composition	linear thermal expansion coefficient (experimental) [10⁻⁶/K]
InN (in the basal plane, 300 K)	3.83
Nb (Im-3m, bcc, 291 to 1073 K)	7.72